Experimental results

Zr0.9902Fe0.0098 (polycrystal, for Zr, 1258 to 1518 K) by measurement -> diffusion prefactor D0 0.00152 cm²/s
Fe0.8562Ni0.1438 (polycrystal, for Ni, 1193 to 1513 K) by measurement -> diffusion prefactor D0 0.277 cm²/s
Pu0.3Zr0.7 (intrinsic diffusion in alloy, for Zr) by measurement -> diffusion prefactor D0 7.5 cm²/s
Pt (fcc, 14.9 at% Ni, for Ni, 1316 to 1674 K) by measurement -> diffusion prefactor D0 0.000775 cm²/s